By experiment, one obtains for Fe (for V) a diffusion prefactor D0 of 3.9 cm²/s.
Measurements on PbSe (1e+18 carriers per cm³, for Cd) yield a diffusion prefactor D0 of 17.6 cm²/s.